Reported measurements

Task: give the experimental result for MgO (300 K).
Answer: thermal conductivity 59 W/(m K)

Q: What thermal conductivity has been measured for SiO2 (amorphous, fused quartz, 250 K)?
A: 1.28 W/(m K).

Q: What thermal conductivity has been measured for Ag (commercially pure, 293 K)?
A: 419 W/(m K).

Q: What thermal conductivity has been measured for Co (300 K)?
A: 100 W/(m K).

Q: What thermal conductivity has been measured for B6P (R-3m, polycrystal, boron carbide type, 300 K)?
A: 38 W/(m K).

Q: What thermal conductivity has been measured for Al64Cu20Co15Si1 (decagonal quasicrystal, in the basal plane, 298 K)?
A: 1.8 W/(m K).

Task: give the experimental result for Al2O3 (ceramic, 96% purity alumina).
Answer: thermal conductivity 21 W/(m K)

Task: give the experimental result for Li (300 K).
Answer: thermal conductivity 84.7 W/(m K)

Q: What thermal conductivity has been measured for Cd (P63/mmc, close-packed hexagonal, 200 K)?
A: 99 W/(m K).

Task: give the experimental result for Ba (smoothed by polynomial fit in temperature, 150 K).
Answer: thermal conductivity 20.501 W/(m K)

Q: What thermal conductivity has been measured for Cu0.929Zn0.071?
A: 180 W/(m K).

Q: What thermal conductivity has been measured for HfC (1107 K)?
A: 20.3 W/(m K).

Task: give the experimental result for Ir (273 to 373 K).
Answer: thermal conductivity 146.9 W/(m K)

Q: What thermal conductivity has been measured for MgO (ceramic, corrected to zero porosity, 673 K)?
A: 16.5 W/(m K).

Task: give the experimental result for Au (100 to 1000 K).
Answer: thermal conductivity 317 W/(m K)

Q: What thermal conductivity has been measured for BeO (573 K)?
A: 120 W/(m K).

Task: give the experimental result for TiO2 (polycrystal, sample density 4.157 g/cm3, 1000 K).
Answer: thermal conductivity 3.46 W/(m K)

Q: What thermal conductivity has been measured for As (smoothed by polynomial fit in temperature, 500 K)?
A: 35.445 W/(m K).

Task: give the experimental result for Hf0.75Zr0.25NiSn0.99Sb0.01 (polycrystal, half-Heusler, lattice part, nanostructured, 200-300 nm grains, approximate, 298 K).
Answer: thermal conductivity 3.5 W/(m K)

Task: give the experimental result for LaSc3(BO3)4 (along z).
Answer: thermal conductivity 2.8 W/(m K)

Task: give the experimental result for Sr8Zn16Ge30 (Pm-3n, type-I clathrate, 298 K).
Answer: thermal conductivity 1.9 W/(m K)

Q: What thermal conductivity has been measured for MgO (ceramic, 1273 K)?
A: 7 W/(m K).

Task: give the experimental result for Ag (rounded guide value).
Answer: thermal conductivity 430 W/(m K)

Q: What thermal conductivity has been measured for Mg (P63/mmc, hcp, 600 K)?
A: 149 W/(m K).